Values from experiment

[experimental] HgBa2CaCu2O6 (oxygen excess, O6+z): superconducting temperature = 125 K
[experimental] Na0.7Ba6Si46 (Pm-3n, type I clathrate, post-doped with Na vapour): superconducting temperature = 3 K
[experimental] Mo50Re50 (amorphous, film, approximate value): superconducting temperature = 8 K
[experimental] LuNiBC: superconducting temperature = 2.9 K
[experimental] PdSbTe: superconducting temperature = 1.2 K
[experimental] BaPb0.75Bi0.25O3 (perovskite): superconducting temperature = 12 K
[experimental] B4Rh4Tm (B4LuRh4 type (oC108)): superconducting temperature = 5.4 K
[experimental] HgBa2Ca2Cu3O8 (P4/mmm, HBCCO-1223, partly Tl-substituted, excess oxygen): superconducting temperature = 138 K
[experimental] Cr3Ir (ideal stoichiometry): superconducting temperature = 0.16 K
[experimental] La: superconducting temperature = 5.6 K
[experimental] Cu1.85Mo6S8 (triclinic, high copper limit of phase): superconducting temperature = 11 K
[experimental] Ga (film, thin film, value depends on deposition temperature): superconducting temperature = 8.4 K
[experimental] Ta3Be2: superconducting temperature = 1 K
[experimental] CHf0.2Nb0.8 (Fm-3m, B1): superconducting temperature = 7.8 K
[experimental] Rb3C60 (approximate value): superconducting temperature = 29 K
[experimental] BaGe3 (tI32, synthesized at 15 GPa and 1300 K): superconducting temperature = 6.5 K
[experimental] Ga: superconducting temperature = 1.08 K
[experimental] Cr3Ru (Pm-3n, A15, highest reported, composition may deviate from 3:1): superconducting temperature = 3.4 K
[experimental] LuBa2Cu4O8 (Cmmm, 124, maximum Tc): superconducting temperature = 82 K
[experimental] Re: superconducting temperature = 1.7 K
[experimental] MgB1.9C0.1 (5% C substituted for B): superconducting temperature = 35 K
[experimental] YRu4P12 (Im-3, filled skutterudite): superconducting temperature = 8.5 K
[experimental] SmFeAsO0.65F0.35 (polycrystal, Ta-sheathed powder-in-tube wire core, nominal composition): superconducting temperature = 52 K
[experimental] In (polycrystal, transition midpoint, zero field): superconducting temperature = 3.4147 K
[experimental] Ga (orthorhombic (α)): superconducting temperature = 1.091 K
[experimental] Hg (solid): superconducting temperature = 4.183 K
[experimental] KHgC8 (graphite intercalation compound): superconducting temperature = 1.9 K
[experimental] CaLaBa(Cu0.99Fe0.01)3O7 (P4/mmm, polycrystal, tetragonal, fresh sample): superconducting temperature = 74 K
[experimental] Y0.5La0.125Sm0.125Dy0.125Er0.125Ba2Cu3O7 (polycrystal, approximate; oxygen content 7-delta): superconducting temperature = 92 K
[experimental] Tl0.8Cu0.2Ba2Ca3Cu4O12 (film, 1234, as-annealed film, oxygen-deficient): superconducting temperature = 113 K
[experimental] TlBa2Ca2Cu3O9 (approximate, ideal formula): superconducting temperature = 120 K
[experimental] H0.04Ta0.96 (bcc): superconducting temperature = 3.62 K